{"formula": "Li2Cu3.31GeSn12Fe4S32 (cubic, electrochemically lithiated)", "source": "lab-measured", "unit cell": "a = 10.335 Å"}